Ni3S4 (Fd-3m, at 700 nm, natural mineral, polished section) | experimental | reflectance 54.5 %
CuFe2S3 (at 540 nm, cubanite, minimum) | experimental | reflectance 36 %
Cu3BiS3 (P212121, at 640 nm, wittichenite, R1, minimum polarisation) | experimental | reflectance 32.8 %
PbFe4O7 (P312, at 650 nm, plumboferrite, lower of two polarisations) | experimental | reflectance 22.4 %
CaWO4 (I41/a, at 370 nm, scheelite, unpolarised, mean over many measurements of natural mineral) | experimental | reflectance 12 %
C (at 370 nm, graphite, mean over randomly oriented grains, unpolarised, in air) | experimental | reflectance 10.9 %
Cu9Fe8S16 (I-43m, at 580 nm, talnakhite) | experimental | reflectance 41.7 %
Sb2S3 (stibnite, green light, along c) | experimental | reflectance 43.9 %
CuAl2 (I4/mcm, at 440 nm, khatyrkite, R1 of polarised pair R1-R2, natural crystal with minor Zn) | experimental | reflectance 75.8 %
NiAs2 (Pnnm, polycrystal, at 625 nm, rammelsbergite, mean, unpolarised, in air) | experimental | reflectance 57.2 %
NaCl (at 82000 nm) | experimental | reflectance 25.8 %
Bi (R-3m, green light, mean over orientations, natural mineral) | experimental | reflectance 67.5 %